Measured properties

- Si ((111) face, ultrathin oxide, 1000 C dry oxidation; from valence offset and measured oxide gap, with SiO2, SiO2's edge is higher): size of the conduction band offset (experimental) 3.47 eV
- GaSe (amorphous Si on cleaved GaSe, with Si): size of the conduction band offset (experimental) 0.2 eV
- InP (with In0.53Ga0.47As, InP's edge is higher): size of the conduction band offset (experimental) 0.2 eV
- GaAs (surface-activated bonded p+-GaAs/n-SiC, annealed at 400 C, approximate, with SiC, 298 K): size of the conduction band offset (experimental) 0 eV
- ZnO (polycrystal, thermally deposited CdS overlayer, with CdS): size of the conduction band offset (experimental) 0.3 eV
- Ga0.47In0.53As (lattice-matched to InP, with Al0.48In0.52As): size of the conduction band offset (experimental) 0.47 eV
- In0.48Ga0.52P (film, disordered InGaP, (100) MOCVD interface, 0.05 min AsH3 cover, with GaAs, In0.48Ga0.52P's edge is higher): size of the conduction band offset (experimental) 0.2 eV
- InN (film, from measured valence offset and band gaps, with GaN, GaN's edge is higher): size of the conduction band offset (experimental) 2.22 eV